(La0.18Sm0.20Dy0.18Er0.18Y0.26)2O3 (powder, B-type (monoclinic, Sm2O3 type), laser melted, annealed 60 days, 298 K) | experimental | unit cell a = 14.139 Å, b = 3.562 Å, c = 8.758 Å